Reported measurements

Cu (Fm-3m, fcc, 99.95% Cu, 0.04% O, 293 K) | measured | density 8.89 g/cm³
Sm2S3 (orthorhombic) | measured | density 5.84 g/cm³
Mn2V2O7 (thortveitite type) | measured | density 3.79 g/cm³
Sb (specific gravity, water at 0 C = 1) | measured | density 6.72 g/cm³
TiMn1.5 | measured | density 6.1 g/cm³
Cu2SiTe3 (cubic, possibly tetragonal) | measured | density 5.47 g/cm³
Li (Im-3m, bcc, 293 K) | measured | density 0.535 g/cm³
CuFe2O4 | measured | density 5.35 g/cm³